Researchers measured Fe3O4 (for Fe, 1072 to 1260 K) and found that its diffusion prefactor D0 is 5.2 cm²/s.
When Cu (fcc, self-diffusion, for Cu) is measured, the diffusion prefactor D0 is 0.2 cm²/s.
Researchers measured Ni0.8701Mo0.1299 (for Co, 1323 to 1523 K) and found that its diffusion prefactor D0 is 0.086 cm²/s.
When Al (for H) is measured, the diffusion prefactor D0 is 0.16 cm²/s.
Researchers measured Si (for Sb, 1463 to 1678 K) and found that its diffusion prefactor D0 is 0.21 cm²/s.
Researchers measured NiO (bulk (lattice) diffusion, for Co) and found that its diffusion prefactor D0 is 0.035 cm²/s.
Researchers measured U (α, for H, 663 to 903 K) and found that its diffusion prefactor D0 is 0.019 cm²/s.
When PbS (S excess 1e18 cm-3, for S, 773 to 1023 K) is measured, the diffusion prefactor D0 is 4.6e-05 cm²/s.
When Si (substitutional mechanism, for Au) is measured, the diffusion prefactor D0 is 0.003 cm²/s.
Researchers measured Zn (for Cd, along c, 497 to 689 K) and found that its diffusion prefactor D0 is 0.11 cm²/s.
When CsCl (β, for Cl, 553 to 733 K) is measured, the diffusion prefactor D0 is 1.5 cm²/s.
When CdSe (for Cd, 973 to 1273 K) is measured, the diffusion prefactor D0 is 0.0016 cm²/s.
When U (γ, chemical diffusion, for Sr, 1073 to 1273 K) is measured, the diffusion prefactor D0 is 0.0024 cm²/s.
When Fe0.9062Si0.0938 (α, chemical interdiffusion, for Si, 1173 to 1373 K) is measured, the diffusion prefactor D0 is 1.6 cm²/s.
When U (Im-3m, γ, for Cr, 1053 to 1353 K) is measured, the diffusion prefactor D0 is 0.0054 cm²/s.
When Si (intrinsic doping conditions, for B) is measured, the diffusion prefactor D0 is 0.76 cm²/s.
When Mg2SiO4 (forsterite, for Ni, along c, 1422 to 1507 K) is measured, the diffusion prefactor D0 is 1.1e-05 cm²/s.
When Ag0.97Sn0.03 (for Ag, 893 to 1073 K) is measured, the diffusion prefactor D0 is 0.085 cm²/s.
Researchers measured ZrC0.96 (for C, 1873 to 2373 K) and found that its diffusion prefactor D0 is 330 cm²/s.
Researchers measured Th (Fm-3m, polycrystal, α, for Pa, 1043 to 1183 K) and found that its diffusion prefactor D0 is 126 cm²/s.
When Si (for Au, 973 to 1573 K) is measured, the diffusion prefactor D0 is 0.0027 cm²/s.
When LaNi5.3H6 (β, for H, 150 to 220 K) is measured, the diffusion prefactor D0 is 0.00015 cm²/s.
When PbTe (for Pb, 583 to 1093 K) is measured, the diffusion prefactor D0 is 0.03 cm²/s.
Researchers measured Si (singly negative vacancy term, scales n/ni, for As) and found that its diffusion prefactor D0 is 12 cm²/s.
When Al (Fm-3m, fcc, for Mg) is measured, the diffusion prefactor D0 is 1.2 cm²/s.
When Tl0.996Bi0.004 (α, for Bi, 453 to 473 K) is measured, the diffusion prefactor D0 is 1.7 cm²/s.
Researchers measured Pd0.4Ag0.6 (foil not annealed, for D) and found that its diffusion prefactor D0 is 0.003 cm²/s.
Researchers measured Sn (for Zn, in the basal plane, 408 to 496 K) and found that its diffusion prefactor D0 is 8.4 cm²/s.
When Al0.945Mg0.055 (polycrystal, for Al, 603 to 733 K) is measured, the diffusion prefactor D0 is 0.21 cm²/s.
When TaNi3 (chemical interdiffusion in the compound, for Ni, 1423 to 1573 K) is measured, the diffusion prefactor D0 is 1.7e-05 cm²/s.
When NiO (for Cr, 1373 to 1523 K) is measured, the diffusion prefactor D0 is 9.36e-05 cm²/s.
Researchers measured Cu (Fm-3m, fcc, for Ni) and found that its diffusion prefactor D0 is 1.9 cm²/s.